Laboratory data

formula, source, vacancy formation energy [eV]
"Cd (two-state trapping model, temperature-independent trapped-state S parameter, 300 to 594 K)", experimental, 0.52